Band gap
- B12As2: 3.47 eV
- BTa2: 0 eV
- B (β-rhombohedral): 1.56 eV
- B2OsY: 0 eV